Reported measurements

Measurements on LiNbO3 yield a piezoelectric coefficient e22 of 2.43 C/m².

By experiment, one obtains for LiNbO3 (trigonal, 298 K) a piezoelectric coefficient e22 of 2.4 C/m².

Measurements on LiNbO3 yield a piezoelectric coefficient e22 of 2.39 C/m².